Measured properties

When GeH3N3 is measured, the melting point is -31 °C. Researchers measured KAlSi3O8 (sanidine) and found that its melting point is 1170 °C. When NiAl2O4 (Fd-3m, spinel) is measured, the melting point is 2030 °C. When CeO2 is measured, the melting point is 2400 °C. Researchers measured AgVO3 and found that its melting point is 470 °C. Researchers measured TlHgBr3 and found that its melting point is 188 °C. Researchers measured Ni (freezing point) and found that its melting point is 1460 °C. When Mn0.616Ni0.384 (minimum-melting solid solution, 60 wt% Mn) is measured, the melting point is 1020 °C.